Laboratory data

- TlI (rhomb, 298 K): standard entropy (experimental) 127.7 J/(mol K)
- Fe3O4 (Fd-3m, magnetite, 298.15 K): standard entropy (experimental) 146.44 J/(mol K)
- La2O3 (298 K): standard entropy (experimental) 127.32 J/(mol K)
- Fe2TiO4 (ulvospinel, 298.15 K): standard entropy (experimental) 175 J/(mol K)
- Tl2Se (tetragonal, 298 K): standard entropy (experimental) 173.6 J/(mol K)
- NaHSO4(H2O) (298.15 K): standard entropy (experimental) 155 J/(mol K)
- Ca3N2 (298 K): standard entropy (experimental) 100 J/(mol K)
- BaSeO4 (derived from Gibbs energy and enthalpy, 298.15 K): standard entropy (experimental) 166.98 J/(mol K)
- MgS (298 K): standard entropy (experimental) 50.4 J/(mol K)
- Te (hexagonal, 298 K): standard entropy (experimental) 49.5 J/(mol K)
- Cu3P (298 K): standard entropy (experimental) 119.3 J/(mol K)
- KBrO3 (trigonal): standard entropy (experimental) 149 J/(mol K)
- CrSi (P213, B20, 298 K): standard entropy (experimental) 44.8 J/(mol K)
- U4O9 (β, phase stable above 348 K, value referred to 298.15 K, 298.15 K): standard entropy (experimental) 342 J/(mol K)
- P4O10 (298 K): standard entropy (experimental) 240.32 J/(mol K)
- Bi2Te3 (hexagonal, 298 K): standard entropy (experimental) 261.1 J/(mol K)